Reported measurements

composition	transverse speed of sound (experimental) [km/s]
Mg1.86Fe0.14SiO4 (olivine, displacement along [100], along [001])	4.874
MgO (Fm-3m, periclase, isotropic average from elastic moduli, 298 K)	6.01
CaF2 (Fm-3m, fluorite, Hill average of single-crystal constants, 298 K)	3.659
Mg2SiO4 (forsterite, displacement along [010], along [100])	5.019
Pb (isotropic medium value, 298 K)	0.95
GaP (F-43m, zincblende, along [100])	4.12
Y3Al5O12 (Ia-3d, along [001], 300 K)	5.0293
Cu3AsSe4 (298 K)	2.1
MnO (Fm-3m, rock salt, Hill average of single-crystal constants, 296 K)	3.573
CaCO3 (calcite)	3.3
Ba	1.28
CdTiO3 (polycrystal, perovskite structure, bulk density 6.11 g/cm3)	3.94